Experimental results

[measured] Bi2Sr2CaCu2O8: superconducting temperature = 82 K
[measured] ThRu3B2 (hP6 (CaCu5 type)): superconducting temperature = 1.8 K